Laboratory data

compound, source, static permittivity
"Al2O3 (R-3c, corundum, along c, 570 K)", experimental, 12
"HgO (red form, at 100 kHz, 298 K)", experimental, 13
AgCl (table mostly at 300 K), experimental, 12
"ZnSnP2 (I-42d, chalcopyrite, in the basal plane)", experimental, 10
"Ho2O3 (polycrystal, 298 K)", experimental, 12
"KH2PO4 (clamped, in the basal plane)", experimental, 42
"ZnTe (low frequency, unclamped)", experimental, 10
Al2O3 (ceramic), experimental, 9.8
Zn2Ti0.8Zr0.2O4 (α), experimental, 33
"Ca0.8Sr0.2TiO3 (ceramic, perovskite, microwave frequency (GHz), over 98% dense)", experimental, 167
"Pb0.72La0.28Ti0.93O3 (film, epitaxial sputtered film, nominal composition, 298 K)", experimental, 2000
"SiO2 (amorphous, fused quartz, at 1 MHz)", experimental, 3.9
Cu2O, experimental, 7.1
"SiO2 (amorphous, fused quartz, 100 Hz to 10 GHz, 298 K)", experimental, 3.8
"ZnTiO3 (ceramic, microwave frequency, sol-gel, sintered at 930 C)", experimental, 19
"S (sublimed, at 100-1000 Hz, 298 K)", experimental, 3.7